The band gap is 0.15 eV for Bi2Te3, 1.07 eV for Cs2ZnGe3Te8, 0.95 eV for CuInTe2 and 0.63 eV for SmTe.